Values from experiment

formula	work function (measured) [eV]
SrB6 (effective, Richardson constant only 0.14)	2.67
Li (polycrystal, preferred literature value)	3.1